Values from experiment

## TiO2 (film, Ti 2p; passive film on Ti and Ti alloys after NaCl exposure, for Ti)
Lab-measured results
core-level binding energy: 458.6 eV

## K2PtBr6 (Pt 4f7/2, for Pt)
Lab-measured results
core-level binding energy: 74.8 eV

## Al (L1 (2s), for Al)
Lab-measured results
core-level binding energy: 117.7 eV

## GaN (film, (0001) face, Ga 3d, p-type Mg-doped, uncleaned surface, not charge-corrected (C 1s at 284.1 eV), for Ga)
Lab-measured results
core-level binding energy: 18.8 eV

## Cs (4p1/2, for Cs)
Lab-measured results
core-level binding energy: 172 eV

## SiC (P63mc, 6H, 1s, slight sample charging, for C)
Lab-measured results
core-level binding energy: 283.5 eV

## Na3PdF6 (1s, for Na)
Lab-measured results
core-level binding energy: 1072.7 eV

## NiO (film, 2p3/2, in mixed tribofilm, for Ni)
Lab-measured results
core-level binding energy: 854.1 eV